## Al6Si2O13 (ceramic, mullite, 600 g load, finest grain size)
Experimental results
Knoop hardness: 11 GPa

## SiC (ceramic, 2000 g load, mixed 4H/6H, powder with 0.98 wt% O, 3.12 g/cm3)
Experimental results
Knoop hardness: 21 GPa

## C (Fd-3m, diamond)
Experimental results
Knoop hardness: 88 GPa

## Al2SiO4F2 (topaz, 100 g load, average)
Experimental results
Knoop hardness: 13 GPa

## ZnS (polycrystal, cubic, approximate, grain size about 3 um, apparently low load)
Experimental results
Knoop hardness: 2 GPa

## NdB6 ((100) face, load 1960 mN, along [010])
Experimental results
Knoop hardness: 19 GPa

## Al2O3 (ceramic, 99% alumina, density 3.89 g/cm3)
Experimental results
Knoop hardness: 20 GPa

## SiO2 (amorphous)
Experimental results
Knoop hardness: 4.7 GPa

## WC
Experimental results
Knoop hardness: 22 GPa

## SiC (α (hexagonal), approximate, varies with orientation, microstructure and purity)
Experimental results
Knoop hardness: 24 GPa

## SiC
Experimental results
Knoop hardness: 29 GPa

## NbN (cubic)
Experimental results
Knoop hardness: 14 GPa

## BN (F-43m, cubic, zincblende)
Experimental results
Knoop hardness: 47 GPa

## MgAl2O4 (500 gm load, approximate average over grain sizes, 298 K)
Experimental results
Knoop hardness: 14 GPa

## TiC ((001) face, 1.0 N load, undeformed region away from wear track, 298 K)
Experimental results
Knoop hardness: 23 GPa

## GaSb
Experimental results
Knoop hardness: 4.4 GPa

## SiO2 (amorphous, fused quartz)
Experimental results
Knoop hardness: 6.4 GPa

## C (Fd-3m, diamond, 1 kgf load, 1273 K)
Experimental results
Knoop hardness: 31 GPa